Experimental results

When AlAs is measured, the electronic permittivity is 8.5.

When GdP (bound-electron part, free-carrier contribution subtracted, 300 K) is measured, the electronic permittivity is 11.2.

When CdS (hexagonal, along c, 300 K) is measured, the electronic permittivity is 5.5.

When KI (cubic) is measured, the electronic permittivity is 2.7.

Researchers measured GaAs (F-43m, zincblende, 300 K) and found that its electronic permittivity is 10.86.

Researchers measured PbTe (Fm-3m, rock-salt) and found that its electronic permittivity is 36.9.

When PbSe (rock-salt) is measured, the electronic permittivity is 23.

Researchers measured GaSb (optical dielectric constant) and found that its electronic permittivity is 14.4.

When CuCl (square of refractive index) is measured, the electronic permittivity is 3.57.

When Al2O3 (square of refractive index) is measured, the electronic permittivity is 3.13.

Researchers measured EuO (Fm-3m) and found that its electronic permittivity is 3.85.

When ZnO is measured, the electronic permittivity is 3.7.

When ZnTe is measured, the electronic permittivity is 6.75.

Researchers measured Ag0.5In1.5Te2.5 (298 K) and found that its electronic permittivity is 12.8.

When Al0.2Ga0.8N (film, strained on GaN, along c) is measured, the electronic permittivity is 4.65.

Researchers measured AlN (film, cubic, single-oscillator extrapolation of index, polycrystalline film laser-deposited in vacuum) and found that its electronic permittivity is 3.65.

Researchers measured KBr (Fm-3m, rock-salt, square of optical refractive index) and found that its electronic permittivity is 2.33.

When TlSbS2 (300 K) is measured, the electronic permittivity is 10.732.

When NaF (squared refractive index extrapolated from visible to infinite wavelength) is measured, the electronic permittivity is 1.74.

Researchers measured WS2 (R3m, 3R, from reflectance at 0.83 um, at liquid-nitrogen temperature, along c) and found that its electronic permittivity is 6.8.

Researchers measured GaSb (zincblende) and found that its electronic permittivity is 14.4.

When AgI (optical dielectric constant) is measured, the electronic permittivity is 4.9.

Researchers measured Lu2O3 and found that its electronic permittivity is 4.

Researchers measured Ge (square of refractive index) and found that its electronic permittivity is 15.6.

When CdS is measured, the electronic permittivity is 5.23.

When NaCl (Fm-3m, halite, at optical frequencies, natural mineral) is measured, the electronic permittivity is 2.39.

When RbBr is measured, the electronic permittivity is 2.33.

Researchers measured SrS (Fm-3m, rock-salt) and found that its electronic permittivity is 4.4.

Researchers measured KCl0.47Br0.53 and found that its electronic permittivity is 2.34.

Researchers measured BeTe (F-43m, zinc blende, 298 K) and found that its electronic permittivity is 7.

Researchers measured Cu2Se (Fm-3m, α) and found that its electronic permittivity is 11.6.

Researchers measured PbS (77 K) and found that its electronic permittivity is 19.